Experimental results

[measured] Na3Cu3Ge4O12 (P-1, long-range order, susceptibility drops sharply): Néel temperature = 2 K
[measured] Cr2O3: Néel temperature = 303 K
[measured] HoGa2 (P6/mmm, AlB2 type): Néel temperature = 10 K
[measured] UAs (Fm-3m, NaCl type, first-order transition, zero field): Néel temperature = 124.5 K
[measured] NpS (NaCl type): Néel temperature = 20 K
[measured] NpSb (NaCl type): Néel temperature = 207 K
[measured] LaVO3 (distorted perovskite, V sublattice): Néel temperature = 137 K
[measured] LiCu2O2 (Pnma, lower of two successive magnetic transitions): Néel temperature = 22 K
[measured] Ho (onset of helical order): Néel temperature = 133 K
[measured] SmRh4B4: Néel temperature = 0.87 K
[measured] NdMnO3 (upper transition N1): Néel temperature = 85 K
[measured] GdAlO3 (orthorhombic): Néel temperature = 3.878 K
[measured] Cr2O3 (approximate): Néel temperature = 307 K
[measured] CeAs: Néel temperature = 7.8 K
[measured] NdMnO3 (A-type order of Mn sublattice): Néel temperature = 81.7 K
[measured] FeGe (P6/mmm, CoSn type (B35), tentative attribution): Néel temperature = 410 K